Q: What unit cell has been measured for SrAl2O4 (powder, monoclinic)?
A: a = 8.444 Å, b = 8.818 Å, c = 5.157 Å.

Q: What unit cell has been measured for Cu3(CO3)2(OH)2 (azurite)?
A: a = 4.99 Å, b = 5.82 Å, c = 10.33 Å.

Q: What unit cell has been measured for Mn2.33Ga (I4/mmm, polycrystal, D0_22)?
A: a = 3.909 Å, c = 7.13 Å.

Task: give the experimental result for MgBr2 (hexagonal).
Answer: unit cell a = 3.822 Å, c = 6.269 Å

Q: What unit cell has been measured for Cu2Te (fcc cubic)?
A: a = 6.1 Å.

Q: What unit cell has been measured for TlHoS2 (R-3m, alpha-NaFeO2 type)?
A: a = 4.04 Å, c = 22.46 Å.

Task: give the experimental result for Ag0.74Sm3GeS7 (hexagonal).
Answer: unit cell a = 10.081 Å, c = 5.76 Å

Q: What unit cell has been measured for Os2Si3 (orthorhombic, Ru2Si3 type)?
A: a = 11.124 Å, b = 8.932 Å, c = 5.57 Å.